Reported measurements

- CeB6 (thermionic cathode material): work function (measured) 2.73 eV